Values from experiment

composition, source, linear thermal expansion coefficient [10⁻⁶/K]
"Cs0.89Fe3(Si3.08Fe0.90Al0.02)O10(OH)2 (Cs-tetra-ferri-annite, mean from room temperature, along a)", measured, -0.4
"BaZrO3 (perovskite, reducing conditions, 298 to 1273 K)", measured, 7.13